Experiments find that Tl (hexagonal) has a Debye temperature of 88 K.